Measured properties

By experiment, one obtains for Ag (enthalpy of atomization at 298 K, 298 K) a cohesive energy of 285 kJ/mol.
By experiment, one obtains for Rh (fcc, formation enthalpy of monatomic gas) a cohesive energy of 556 kJ/mol.